By experiment, one obtains for Al2O3 (corundum, natural mineral, given as specific gravity) a density of 4 g/cm³.
By experiment, one obtains for KHSi2O5 (288 K) a density of 2.4 g/cm³.
By experiment, one obtains for NaAlSiO4 (nepheline (hexagonal)) a density of 2.6 g/cm³.
Measurements on K2NaAlF6 (Pa-3, elpasolite, calculated from unit cell) yield a density of 3 g/cm³.
By experiment, one obtains for Ca5(PO4)3OH (apatite, X-ray density) a density of 3.2 g/cm³.
Measurements on ZnCO3 (smithsonite) yield a density of 4.3 g/cm³.
By experiment, one obtains for CaMn2(BeSiO4)3 (P21/c, trimerite) a density of 3.5 g/cm³.
By experiment, one obtains for Pb0.92La0.08Zr0.392Ti0.588O3 (ceramic, tetragonal perovskite, theoretical density from X-ray cell) a density of 7.9 g/cm³.